According to lab measurements, (As2O2)(SO4) (terminal oxygen, for S-O) has a bond length of 1.44 Å.
According to lab measurements, SiO2 (amorphous, approximate value, for Si-O) has a bond length of 1.6 Å.